Experimental results

- TlAsS2 (monoclinic): unit cell (experimental) a = 15.05 Å, b = 11.33 Å, c = 6.11 Å
- Na21Mg(SO4)10Cl3 (I-43d, d'ansite, synthetic, pseudo-cubic cell): unit cell (experimental) a = 15.91 Å
- TaC (cubic): unit cell (experimental) a = 4.45 Å
- U2MnNi3 (P63/mmc, MgNi2 type): unit cell (experimental) a = 4.99 Å, c = 16.45 Å
- NH4HCO3 (teschemacherite): unit cell (experimental) a = 7.3 Å, b = 10.81 Å, c = 8.78 Å
- Fe (Fm-3m, fcc, high-temperature phase): unit cell (experimental) a = 3.61 Å
- YbO (Fm-3m, rock-salt, impure sample): unit cell (experimental) a = 4.87 Å
- (NH4)2CdFe(NO2)6 (J2_1 or related): unit cell (experimental) a = 10.3 Å
- Dy3Ga5O12 (Ia-3d, garnet): unit cell (experimental) a = 12.32 Å
- Nd1.9Ca0.1Ir2O7 (Fd-3m, polycrystal, pyrochlore, nominal composition, EDS gives Ca 0.08): unit cell (experimental) a = 10.35 Å
- Eu2GeS4 (monoclinic): unit cell (experimental) a = 6.7 Å
- Pb5Cr3F19 (I4cm): unit cell (experimental) a = 14.38 Å, c = 7.41 Å